Q: What refractive index has been measured for Y2O3 (at 5000 nm)?
A: 1.8.

Task: give the experimental result for AgGaSe2 (I-42d, at 10000 nm, along c).
Answer: refractive index 2.6

Task: give the experimental result for NH4NaHPO4(H2O)4 (at 589 nm, monoclinic, greatest principal value).
Answer: refractive index 1.5

Q: What refractive index has been measured for GaP (at THz frequencies, about 1-2 THz)?
A: 3.3.

Q: What refractive index has been measured for Pb4(SO4)(CO3)2(OH)2 (at 589 nm, leadhillite, single tabulated index)?
A: 2.

Task: give the experimental result for K3Eu(Si2O7) (type A, in the basal plane).
Answer: refractive index 1.7

Task: give the experimental result for CdTe (at 10000 nm, Irtran 6 material, 293 K).
Answer: refractive index 2.7

Task: give the experimental result for KSiAlO4 (at 589 nm, least principal value).
Answer: refractive index 1.5

Task: give the experimental result for BaBr2 (single value).
Answer: refractive index 1.8

Q: What refractive index has been measured for Pt (film, at 400 nm, 44 nm thin film, from fit to measured reflection absorbances)?
A: 1.2.

Task: give the experimental result for Mg0.06Fe1.94SiO4 (Pnma, at 589 nm, olivine, natural mineral, minor Mn and Ca, greatest principal value).
Answer: refractive index 1.9

Task: give the experimental result for Be3Al2Si6O18 (P6/mcc, at 589 nm, beryl, hydrothermally grown, contains channel water and Na, along c, 298 K).
Answer: refractive index 1.6